Experimental results

In the laboratory, MgAl2O4 (theoretical density) shows a density of 3.54 g/cm³. In the laboratory, Cs2Al2P2O9 (triclinic, calculated from X-ray cell) shows a density of 3.502 g/cm³. In the laboratory, Al2S3 (γ, ordered-vacancy wurtzite type, trigonal) shows a density of 2.36 g/cm³. In the laboratory, CrSBr (Pmmn, X-ray density, 294 K) shows a density of 4.099 g/cm³.